Measured properties

formula, source, density [g/cm³]
"Tm (P63/mmc, hcp, 293 K)", measured, 9.325
"ZrB2 (P6/mmm, AlB2 type, theoretical, from lattice)", measured, 6.1
"CuAl6(PO4)4(OH)8(H2O)4 (polycrystal, turquoise)", measured, 2.76
"SiO2 (P212121, β-tridymite, 428 K)", measured, 2.239
"InAs (F-43m, zincblende)", measured, 5.667
SrB6 (cubic), measured, 3.39
CaTiO3, measured, 4
"Gd2O3 (cubic, theoretical density)", measured, 7.65
"Cu2V2O7 (C2/c, β (ziesite), calculated from X-ray cell)", measured, 3.869
"HgS (cinnabar, given as specific gravity)", measured, 8.1
"Bi2O3 (P-4b2, β, tetragonal)", measured, 9.14
Cu (298 K), measured, 8.93
HgBr2 (298 K), measured, 6.11
"CdDy2S4 (Fd-3m, spinel, experimental)", measured, 5.22
"Zr (Im-3m, beta, A2, bcc, high-temperature phase, stable above 862 C)", measured, 6.39
"Po (simple cubic, 298 K)", measured, 9.14